Measured properties

| compound | bond length [Å], experimental |
|---|---|
| KI (for K-I) | 3.53 |
| (NH4)2Sn(HPO3)2 (shortest bond at three-coordinate Sn(II), for Sn-O) | 2.11 |